Measured properties

Q: What diffusion prefactor D0 has been measured for Fe (Fm-3m, polycrystal, γ, for Ni, 1425 to 1673 K)?
A: 6.92 cm²/s.